Na6Cd7S10 (monoclinic) by measurement -> unit cell a = 26.56 Å, b = 4.24 Å, c = 10.52 Å